Q: What diffusion prefactor D0 has been measured for Nb0.054Ti0.946 (polycrystal, for Ti, 1223 to 1784 K)?
A: 0.00127 cm²/s.

Task: give the experimental result for TiO2 (P42/mnm, powder, rutile, extrinsic, 100-200 ppm Al2O3, average over axes, for O).
Answer: diffusion prefactor D0 0.002 cm²/s

Q: What diffusion prefactor D0 has been measured for Fe (Fm-3m, γ (fcc), for H)?
A: 0.015 cm²/s.

Q: What diffusion prefactor D0 has been measured for Zr0.9726Sn0.0274 (for Zr, 1013 to 1100 K)?
A: 10 cm²/s.

Q: What diffusion prefactor D0 has been measured for Ge (interstitial, for Cu, 1023 to 1173 K)?
A: 0.00019 cm²/s.

Task: give the experimental result for Ti (α, for H).
Answer: diffusion prefactor D0 0.018 cm²/s

Task: give the experimental result for SiO2 (amorphous, vitreous, type I vitreous silica, for Na, 443 to 523 K).
Answer: diffusion prefactor D0 2.1 cm²/s

Task: give the experimental result for SiO2 (quartz, for Na, along c).
Answer: diffusion prefactor D0 0.068 cm²/s

Task: give the experimental result for KCl (for Tl, 730 to 1000 K).
Answer: diffusion prefactor D0 0.0013 cm²/s

Q: What diffusion prefactor D0 has been measured for Mg (hcp, self-diffusion, for Mg)?
A: 1.3 cm²/s.

Task: give the experimental result for FeTi (polycrystal, for Fe, 1123 to 1373 K).
Answer: diffusion prefactor D0 0.135 cm²/s

Q: What diffusion prefactor D0 has been measured for Mg0.572Ag0.428 (for Ag, 773 to 873 K)?
A: 0.051 cm²/s.

Q: What diffusion prefactor D0 has been measured for Bi (self-diffusion, for Bi, along c)?
A: 0.0012 cm²/s.

Task: give the experimental result for SrO (for Sr, 1473 to 1673 K).
Answer: diffusion prefactor D0 0.000448 cm²/s

Task: give the experimental result for Ti0.95U0.05 (γ, chemical interdiffusion, for Ti-U, 1223 to 1348 K).
Answer: diffusion prefactor D0 0.00046 cm²/s

Q: What diffusion prefactor D0 has been measured for Cu0.989Sn0.011 (polycrystal, for Cu, 1005 to 1145 K)?
A: 0.06 cm²/s.

Task: give the experimental result for U (polycrystal, γ, for Cr, 1070 to 1311 K).
Answer: diffusion prefactor D0 0.00547 cm²/s

Q: What diffusion prefactor D0 has been measured for Ag0.562Mg0.438 (Pm-3m, B2, for Ag, 823 to 973 K)?
A: 0.65 cm²/s.

Task: give the experimental result for ZnO (in 1 atm Zn vapour, for Zn, 1173 to 1299 K).
Answer: diffusion prefactor D0 4.8 cm²/s

Task: give the experimental result for MgAl2O4 (Fd-3m, spinel, intrinsic, for O).
Answer: diffusion prefactor D0 0.89 cm²/s

Task: give the experimental result for Sn (β, for Sn, along c, 451 to 495 K).
Answer: diffusion prefactor D0 8.2 cm²/s

Q: What diffusion prefactor D0 has been measured for Cu (infinite dilution, for Ga)?
A: 0.55 cm²/s.

Task: give the experimental result for Mo (Im-3m, bcc, high-temperature term of two-exponential fit, for Mo).
Answer: diffusion prefactor D0 139 cm²/s

Task: give the experimental result for Au (dilute, for Cu).
Answer: diffusion prefactor D0 0.105 cm²/s